Measured properties

composition & method & unit cell \\
\hline
ScFe2 (P63/mmc, polycrystal, C14 MgZn2 type) & experiment & a = 4.95 Å, c = 8.09 Å \\
Tl2GeS3 (triclinic) & experiment & a = 6.72 Å \\
Gd2ClC (R-3m) & experiment & a = 3.69 Å, c = 20.31 Å \\
Cd (P63/mmc, hcp, 298 K) & experiment & a = 2.98 Å, c = 5.63 Å \\
Co64V15Si11Al10 (I4/mmm, powder, D0_22, 298 K) & experiment & a = 3.81 Å, c = 6.35 Å \\
Cu8ZnFe2Ge2S12 (omariniite, orthorhombic) & experiment & a = 10.77 Å, b = 5.39 Å, c = 16.09 Å \\
CrN (Fm-3m, B1-NaCl, bulk) & experiment & a = 4.15 Å \\
Gd4.67(SiO4)3O (P63/m, apatite type, P63/m) & experiment & a = 9.43 Å \\
TlLuS2 (monoclinic, unique axis c) & experiment & a = 6.9 Å, b = 15.94 Å, c = 3.98 Å \\
RhSb2 (CoSb2 type) & experiment & a = 6.62 Å, b = 6.56 Å, c = 6.69 Å \\
CrN (Fm-3m, B1) & experiment & a = 4.15 Å \\
CdHo4S7 (monoclinic) & experiment & a = 12.75 Å, b = 3.81 Å, c = 11.45 Å \\
Cs2CrF6 (cubic) & experiment & a = 9 Å \\
Ba8Ga16Si30 (Pm-3n, type-I clathrate, 298 K) & experiment & a = 10.55 Å \\
Mn2TiO4 (P4122, ceramic, tetragonal 1:1 ordered spinel, slowly cooled; axes of pseudocubic spinel cell, not primitive cell) & experiment & a = 8.74 Å, c = 8.58 Å \\
CaTm2S4 (MnY2S4 type) & experiment & a = 12.72 Å, b = 13.05 Å, c = 3.84 Å \\